The accepted value for the band gap of Ba₄In₈Sb₁₆ is approximately 0.1 eV.

Lanthanum monoantimonide is a metal ($E_g$ = 0 eV).

Another example is antimony telluroiodide, with a band gap of about 1.28 eV.

What is the band gap of Sm₄GaSbS₉? It is approximately 2.23 eV.